Measured properties

| composition | unit cell, lab-measured |
|---|---|
| NiO (Fm-3m, NaCl-type, pseudocubic, slight rhombohedral distortion below Neel temperature, 300 K) | a = 4.177 Å |
| Na2KSb | a = 7.727 Å |
| Ca3Ga2N4 (β, tetragonal) | a = 11.21 Å, c = 15.914 Å |
| Yb2Fe17 (P63/mmc, Th2Ni17 type) | a = 8.414 Å, c = 8.249 Å |
| TiB2 (hexagonal) | a = 3.026 Å |
| Ho (P63/mmc, hcp, along c) | c = 5.618 Å |
| CaCO3 (vaterite, hexagonal) | a = 7.135 Å, c = 8.524 Å |
| Li5La3Nb2O12 (I213, garnet) | a = 12.797 Å |